| composition | density [g/cm³], experimental |
|---|---|
| Ca3Cr2(SiO4)3 (uvarovite) | 3.848 |
| CaAl2Si3O10(H2O)3 (scolecite, natural crystal, Brazil) | 2.21 |
| Pb4(SO4)(CO3)2(OH)2 (leadhillite, specific gravity of mineral, 298 K) | 6.55 |
| Cs2Sn3S11 (monoclinic, X-ray density) | 3.254 |
| AgCd2GaS4 (orthorhombic, X-ray density from lattice parameters) | 4.7557 |
| Al2(PO4)(OH)3(H2O) (senegalite) | 2.551 |
| Bi (specific gravity, mean of three prisms) | 9.862 |
| Nd2(SO4)3(H2O)8 (303.65 K) | 2.831 |